Laboratory data

In the laboratory, Tl2Ca2Ba2Cu3O10 (nominal composition) shows a superconducting temperature of 119 K.
According to lab measurements, YBa2Cu3O7 (film, Y-123, orthorhombic, epitaxial film on single-crystal substrate) has a superconducting temperature of 92 K.
In the laboratory, Bi2Sr2CaCu2O8 (Bi-2212, overdoped, Pb-free) shows a superconducting temperature of 71 K.
According to lab measurements, Tl2Ba2Ca2Cu3O10 (Tl-2223, tetragonal) has a superconducting temperature of 125 K.
According to lab measurements, Hg (solid, isotope 199Hg) has a superconducting temperature of 4.18 K.
According to lab measurements, Tl0.63K0.37Fe1.78Se2 has a superconducting temperature of 28.4 K.
According to lab measurements, Nb3Ge (Pm-3n, film, A15, heavily damaged by 2 MeV 4He irradiation to saturation) has a superconducting temperature of 3.5 K.
According to lab measurements, La1.7Sr0.3Ca0.9Y0.1Cu2O6 (I4/mmm, ceramic, 326 structure, tetragonal, zero resistance, nominal composition, O2-HIP annealed) has a superconducting temperature of 32 K.